Measurements on Si (for Bi, 1373 K) yield a solid solubility of 2e+17 per cm³.
By experiment, one obtains for Ge (for Ag, 1073 K) a solid solubility of 4e+14 per cm³.
Measurements on Si (solubility limit, for Al) yield a solid solubility of 2e+19 per cm³.
Measurements on Ge (maximum, approximate, for Be) yield a solid solubility of 1e+19 per cm³.
By experiment, one obtains for Ge (maximum, for Cd, 1098 K) a solid solubility of 2.5e+18 per cm³.
Measurements on Si (approximate, for P, 1223 to 1473 K) yield a solid solubility of 1.6e+21 per cm³.
Measurements on SiC (P63mc, 6H, maximum, above 2500 C, for Y) yield a solid solubility of 9.5e+15 per cm³.
By experiment, one obtains for Si (maximum, for Mg) a solid solubility of 5e+18 per cm³.
By experiment, one obtains for GaAs (maximum, for Bi, 1323 to 1423 K) a solid solubility of 8e+18 per cm³.
By experiment, one obtains for Si (maximum, for Se, 1473 K) a solid solubility of 7e+16 per cm³.
Measurements on SiC (P63mc, 6H, at above 2500 C, for As) yield a solid solubility of 5e+16 per cm³.
By experiment, one obtains for SiC (introduced during growth, for Sc, 1973 to 2773 K) a solid solubility of 3e+17 per cm³.
By experiment, one obtains for CdTe (stoichiometry not precisely defined, for P, 1253 K) a solid solubility of 4e+18 per cm³.
Measurements on Ge (for Sn) yield a solid solubility of 5e+20 per cm³.
By experiment, one obtains for Si (for Li, 1473 K) a solid solubility of 7e+19 per cm³.
Measurements on Si (for N) yield a solid solubility of 5e+15 per cm³.
By experiment, one obtains for Si (for Bi, 1573 K) a solid solubility of 8e+17 per cm³.
By experiment, one obtains for Ge (maximum, for As) a solid solubility of 9e+19 per cm³.
By experiment, one obtains for Si (at the melting point of silicon, for O) a solid solubility of 2.6e+18 per cm³.
By experiment, one obtains for Ge (for Zn) a solid solubility of 7e+18 per cm³.
By experiment, one obtains for Ge (maximum, for Li) a solid solubility of 7e+18 per cm³.
By experiment, one obtains for Si (for O, 1667 K) a solid solubility of 2.6e+18 per cm³.
Measurements on Si (equilibrium, near the melting point, for O) yield a solid solubility of 2.75e+18 per cm³.
By experiment, one obtains for Si (doped with 8e13 cm-3 P, for Mn, 1311 K) a solid solubility of 8.6e+14 per cm³.